Reported measurements

| composition | refractive index, measured |
|---|---|
| Ba2NaNb5O15 (at 457.9 nm, greatest principal value, 293 K) | 2.4 |
| AlF3 (average index) | 1.4 |
| KNbO3 (at 1064 nm, orthorhombic, least principal value, 293 K) | 2.1 |
| (NH4)3MoO3F3 (at 589 nm) | 1.6 |
| Al2SiO4F2 (at 589 nm, topaz, single value for birefringent crystal) | 1.6 |
| CaF2 (at 1030 nm) | 1.4 |
| Rb3ZnBr5 (at 589 nm) | 1.7 |
| BaSO4 (at 589 nm, orthorhombic, greatest principal value, 298 K) | 1.6 |
| Fe2O3 (R-3c, at 759 nm, hematite, along c) | 2.7 |
| GaAs0.583P0.417 (polycrystal, at 1030 nm, Se- or Te-doped, n~1e18 cm-3, 300 K) | 3.3 |
| LiTaO3 (at 800 nm, in the basal plane) | 2.2 |
| Cr (at 1550 nm) | 4.2 |
| MgF2 (at 1550 nm, in the basal plane) | 1.4 |
| GaAs (zincblende, 298 K) | 3.3 |
| Be3Al2Si6O18 (at 589 nm, beryl, greatest principal value) | 1.6 |
| TeO2 (at 589 nm, tetragonal, in the basal plane) | 2.3 |
| MnSn(OH)6 (at 589 nm, wickmanite) | 1.7 |
| Al2SiO5 (Pnnm, at 589 nm, andalusite, middle principal value) | 1.6 |
| Sb2O3 (film, at 550 nm, indicative, varies with preparation) | 2 |
| Na10Fe2Si8O24 (at 589 nm, along c) | 1.6 |
| SiO2 (amorphous, at 500 nm, fused silica, 298 K) | 1.5 |
| Na2B(OH)4Cl (P4/nmm, at 589 nm, teepleite, in the basal plane) | 1.5 |
| RbH2PO4 (at 750 nm, in the basal plane) | 1.5 |
| B (at 650 nm) | 3.3 |